{"formula": "Ge (acceptor ionization energy, for B)", "source": "experimental", "defect level above the valence band [eV]": 0.01}
{"formula": "Si (second donor, (+/++), for vacancy-Sn pair)", "source": "experimental", "defect level above the valence band [eV]": 0.07}
{"formula": "Si (acceptor, optical ionisation energy, for Al)", "source": "experimental", "defect level above the valence band [eV]": 0.0685}
{"formula": "GaAs (first acceptor, substitutional, for Ni)", "source": "experimental", "defect level above the valence band [eV]": 0.2}